composition	surface energy (measured) [J/m²]
CaCO3 ((1010) face, in vacuum or inert atmosphere, 298 K)	0.23
MgO ((100) face, approximate value)	1.2
MgO (Fm-3m, (100) face, periclase, 298 K)	1.2
MgO (Fm-3m, (001) face, periclase, in liquid N2, recalculated from original data, 77 K)	1.5
LiF (Fm-3m, (100) face, NaCl structure)	0.34
MgO ((100) face, effective fracture surface energy, may include plastic work, 293 K)	1.1
CaCO3 ((1010) face, in vacuum or inert gas, 298 K)	0.23
BaF2 (fracture surface energy by cleavage, in liquid N2, 77 K)	0.3
LiF ((100) face, low temperature)	0.34
CaCO3 (fracture surface energy, in liquid N2, 77 K)	0.3